compound	unit cell (measured)
S7ISbF6	a = 11.786 Å, b = 9.187 Å, c = 12.4 Å
CaZrSi2O7 (gittinsite, natural, Mongolia)	a = 6.895 Å, b = 8.691 Å, c = 4.709 Å
C (R-3m, graphite, rhombohedral (β), hexagonal axes)	a = 2.46 Å, c = 10.1 Å
Mn15Si26 (I-42d, 298 K)	c = 65.44 Å
Na2Mg3Fe2Si8O22(OH)2 (magnesioriebeckite)	a = 9.7 Å, b = 17.944 Å, c = 5.273 Å
C60 (fcc three-dimensional polymer, high-pressure high-temperature polymerized, quenched)	a = 12.27 Å
CaFeAs3O7(H2O)3 (lazarenkoite)	a = 21.8 Å, b = 12.64 Å, c = 8.4 Å
Cr0.8Cu0.8S4Ti1.2 (Fd-3m, spinel)	a = 9.916 Å
(NH4)3Ga2(PO4)3 (monoclinic)	c = 9.036 Å
NaAlSi3O8 (low albite)	a = 8.138 Å, b = 12.789 Å, c = 7.156 Å
Na3P (P63/mmc, DO18)	a = 4.99 Å, c = 8.82 Å
RhAsS (pyrite type, 298 K)	a = 5.78 Å